Measured properties

composition & method & activation energy of diffusion [kcal/mol] \\
\hline
SiO2 (amorphous, oxygen exchange, for O, 1198 to 1498 K) & experiment & 71.2 \\
SiO2 (amorphous, for Ar) & experiment & 33 \\
Fe (Im-3m, alpha, chemical diffusion, 4.5-7.1 at% Si, for Si, 1368 to 1623 K) & experiment & 48 \\
Ni (tritium, for H, 673 to 1273 K) & experiment & 9.102 \\
Ti (polycrystal, β, second of two listed Arrhenius terms, for Ni, 1198 to 1873 K) & experiment & 51.5 \\
Zn0.9949Cu0.0051 (for Zn, along c) & experiment & 19.5 \\
CaO (for Ca) & experiment & 77 \\
Fe0.9981Ni0.0019 (polycrystal, γ, for Ni) & experiment & 69.33 \\
Fe (polycrystal, α, for Ag, 1021 to 1161 K) & experiment & 69 \\
Fe0.8Pd0.2 (polycrystal, for Pd, 1373 to 1523 K) & experiment & 68 \\
PbTe (for Sn, 523 to 773 K) & experiment & 36 \\
Co (for Co) & experiment & 67 \\
Ti (β, chemical diffusion, solid solution range, for O, 1223 to 1687 K) & experiment & 48.2 \\
V0.8Nb0.2 (intrinsic diffusion coefficient, for Nb, 1677 to 2023 K) & experiment & 61.4 \\
Cr0.1Ni0.9 (polycrystal, for Cr, 1373 to 1543 K) & experiment & 66.5 \\
Mo (annealed in vacuum, for Nb, 2173 to 2548 K) & experiment & 108 \\
Pb0.13Tl0.87 (for Pb) & experiment & 29.71 \\
Al2O3 (sapphire, anhydrous, for O) & experiment & 148 \\
Cu0.9Ni0.1 (for Zn, 1073 to 1173 K) & experiment & 44 \\
Au0.525Cd0.475 (for Cd, 623 to 873 K) & experiment & 31 \\
Pr (polycrystal, β, for Ag) & experiment & 21.5 \\
Al (chemical diffusion, 0-0.5 at.% Si, for Si, 617 to 904 K) & experiment & 29.6 \\
KAlSi3O8 (adularia, Or100 composition, for O) & experiment & 29.6 \\
Au0.2Ni0.8 (polycrystal, for Ni) & experiment & 49.2 \\